Q: What bond length has been measured for BaPt4Ge12 (Im-3, filled skutterudite, for Ba-Ge)?
A: 3.4 Å.

Q: What bond length has been measured for Ni2SiO4 (Pnma, olivine, mean over both octahedral metal sites, for Ni-O, 297 K)?
A: 2.1 Å.

Task: give the experimental result for CaBe0.75Ge1.25 (P6/mmm, AlB2 type, mixed Be/X site, for Be-Ge).
Answer: bond length 2.3 Å

Task: give the experimental result for ZnIn2S4 (R3m, rhombohedral, Zn in tetrahedra, longer distance, for Zn-S).
Answer: bond length 2.4 Å

Q: What bond length has been measured for Mn (I-43m, α, A12, for Mn-Mn, 293 K)?
A: 2.2 Å.

Task: give the experimental result for VO2 (monoclinic, shorter of two alternating metal-metal distances along chain, for V-V).
Answer: bond length 2.6 Å

Q: What bond length has been measured for AuCl3 (P21/c, bridging Cl, for Au-Cl)?
A: 2.3 Å.

Task: give the experimental result for Kr (solid, for Kr-Kr, 4 K).
Answer: bond length 4 Å